{"formula": "CsPbBr3 (film, 4f7/2, for Pb)", "source": "experimental", "core-level binding energy [eV]": 138.4}
{"formula": "Mo (M3 (3p3/2), for Mo)", "source": "experimental", "core-level binding energy [eV]": 392.3}
{"formula": "Al (film, 2p, metallic Al in AlOxNy film, for Al)", "source": "experimental", "core-level binding energy [eV]": 72.6}
{"formula": "Ta (4p1/2, for Ta)", "source": "experimental", "core-level binding energy [eV]": 462.3}
{"formula": "TiO2 (anatase, 1s, lattice oxide peak, charge referenced to Ti 2p3/2 at 458.8 eV, for O)", "source": "experimental", "core-level binding energy [eV]": 530}
{"formula": "Li2Si2O5 (polycrystal, orthorhombic, O 1s, non-bridging oxygen, recovered after crystallization at 4 GPa, for O)", "source": "experimental", "core-level binding energy [eV]": 529.44}
{"formula": "KCl (2p3/2, for Cl)", "source": "experimental", "core-level binding energy [eV]": 199.2}
{"formula": "AlF3 (powder, η, Al 2s, main species, charge reference C 1s 285 eV, for Al)", "source": "experimental", "core-level binding energy [eV]": 123.1}